PtSn by measurement -> superconducting temperature 0.37 K
Al3Mg2 (fcc cubic) by measurement -> superconducting temperature 0.84 K
HgBa2Ca2Cu3O8 (Hg-1223, with excess oxygen) by measurement -> superconducting temperature 134 K
TiN0.9 (10% nitrogen deficient) by measurement -> superconducting temperature 1.7 K
Ti45Nb40Si12B3 (amorphous) by measurement -> superconducting temperature 5.4 K
YBa2Cu3O7 (triple perovskite-related) by measurement -> superconducting temperature 90 K
YBa2Cu3O7 (approximate, oxygen content slightly below 7) by measurement -> superconducting temperature 90 K
BiPtTe (C2) by measurement -> superconducting temperature 1.15 K
Rb2.5Ba0.5C60 (Fm-3m, fcc) by measurement -> superconducting temperature 24 K
BiNb3 (high-pressure, high-temperature material) by measurement -> superconducting temperature 3.05 K
Ru (P63/mmc, hP2 Mg type) by measurement -> superconducting temperature 0.5 K
HoBa2Cu3O7 (film, c-axis film on (100) YSZ) by measurement -> superconducting temperature 90 K
LiTi2O4 (Fd-3m, polycrystal, spinel, multiphase arc-melted sample, composition close to LiTi2O4) by measurement -> superconducting temperature 11 K
Mo6S8 (PbMo6S8 type) by measurement -> superconducting temperature 1.8 K
Zr70Pd30 (amorphous, liquid-quenched) by measurement -> superconducting temperature 2.4 K
Zr0.5Nb0.5 by measurement -> superconducting temperature 10.3 K